Measured properties

Task: give the experimental result for Cs2CdGe3S8 (orthorhombic, from X-ray cell).
Answer: density 3.571 g/cm³